[lab-measured] Ta3B4 (orthorhombic): density = 13.5 g/cm³
[lab-measured] ZrC (Fm-3m, rocksalt, 298 K): density = 6.5 g/cm³
[lab-measured] Rb2ZnSn3S8 (β, cubic, X-ray density): density = 3.562 g/cm³
[lab-measured] Si3N4 (amorphous, film, pyrolytic film deposited at 850 C, NH3/SiH4 = 100, measured N/Si 1.31): density = 2.9 g/cm³
[lab-measured] C (Fd-3m, diamond, 300 K): density = 3.5 g/cm³
[lab-measured] W (773 K): density = 19.142 g/cm³
[lab-measured] Ag (film, electrodeposited from cyanide bath): density = 10.502 g/cm³
[lab-measured] AsS (realgar): density = 3.477 g/cm³
[lab-measured] Sr11InSb9 (orthorhombic, X-ray density, 120 K): density = 5.086 g/cm³
[lab-measured] MgO (given as specific gravity): density = 3.57 g/cm³
[lab-measured] Tl2SnSe3 (orthorhombic, experimental density): density = 7.1 g/cm³
[lab-measured] Al2O3 (theta, monoclinic): density = 3.56 g/cm³
[lab-measured] Ca4Al6O13(H2O)3: density = 2.71 g/cm³
[lab-measured] Se4N4 (C2/c, monoclinic): density = 4.2 g/cm³
[lab-measured] Al2O3 (ceramic, dense alumina, approximate): density = 3.9 g/cm³
[lab-measured] SiC (ceramic, hot-pressed, under 1% porosity): density = 3.2 g/cm³